CsI is an insulator whose band gap is 6.2 eV. What is the band gap of LiI? It is 6.1 eV.